Table 4. Band gap of some solids
Material	Eg (eV)
InPb	0
InAs0.4Sb0.6	0.1